composition & method & optical gap [eV] \\
\hline
SiC (R3m, 15R, excitonic gap, free exciton energy, 0 K) & experiment & 3.0 \\
In2S3 (film, β, tetragonal, direct allowed plot, polycrystalline film grown at 300 °C, optical transmittance) & experiment & 2.5 \\
NiO (film, cubic, sol-gel film annealed at 400 C, optical absorption, 298 K) & experiment & 3.9 \\
BiSeBr (E perpendicular to c, in the basal plane) & experiment & 1.5 \\
HfO2 (film, approximate, sputtered and thermally oxidised, ellipsometry) & experiment & 5.2 \\
ZnO (film, undoped, thermal ALD at 200 °C, Tauc plot) & experiment & 3.3 \\
CdS (film, chemical bath deposited, mixed cubic and hexagonal phases, varies with film thickness, Tauc plot) & experiment & 2.4 \\
Ga2O3 (β, light polarised parallel to [100], along [100]) & experiment & 4.6 \\